W₃Si is a metal, with no energy gap. The valence and conduction bands of Mg₃Al₂Si₃O₁₂ are separated by about 8.7 eV.